Experimental results

formula, source, vacancy migration energy [eV]
"Au (Fm-3m, fcc, monovacancy, from mono- and divacancy analysis of self-diffusion)", lab-measured, 0.89
"KCl (analysis with Debye-Hückel interactions, for Cl)", lab-measured, 0.89
"NaBr (cation migration, for Na)", lab-measured, 0.8
"Ni (Fm-3m, fcc)", lab-measured, 1.04
"KN3 (for K, in the basal plane)", lab-measured, 0.7
"Fe (Fm-3m, fcc)", lab-measured, 1.26
NaCl (for Na), lab-measured, 0.66
"KCl (cation vacancy, for K)", lab-measured, 0.73
"NaCl (extrinsic region, nominally pure crystal, for Na)", lab-measured, 0.69
"Th0.985Ca0.015O1.985 (oxygen vacancy next to a Ca2+ ion; ThO2 + 1.5 mol% CaO, for O)", lab-measured, 0.93
"Si (Fd-3m, diamond, approximate value, for Si)", lab-measured, 0.18
"SrF2 (free vacancy, for F)", lab-measured, 0.7
"Si (neutral vacancy, V0)", lab-measured, 0.45
Sn (average of experimental values), lab-measured, 0.65
Au (fcc), lab-measured, 0.89
"CoO (Fm-3m, NaCl structure, from tracer diffusion divided by nonstoichiometry, for Co)", lab-measured, 1.41
"KCl (cation vacancy, enthalpy-entropy pair 0.73 eV, 2.4 k, for K)", lab-measured, 0.73
"GaAs (activation energy of vacancy diffusion, for Ga)", lab-measured, 2.1
Cu, lab-measured, 0.76
"Al (Fm-3m, fcc)", lab-measured, 0.68
"Cu (stage III, quenched-in defects)", lab-measured, 0.72
Al (fcc), lab-measured, 0.56
"Si (n-type, V-- charge state)", lab-measured, 0.18
Si (neutral vacancy), lab-measured, 0.45
CdTe (for Cd), lab-measured, 0.8
"LiCl (cation vacancy, for Li)", lab-measured, 0.41
"Si (doubly negative vacancy V2-, n-type, for Si, 70 to 80 K)", lab-measured, 0.18
"Ge (single negatively charged vacancy, 420 to 620 K)", lab-measured, 0.42
Ge (diamond), lab-measured, 0.2
Fe, lab-measured, 0.76
Cu (approximate value), lab-measured, 0.7
"MgO (slower vacancy species, probably O; ORNL MgO, 1-MeV electron irradiation)", lab-measured, 1.9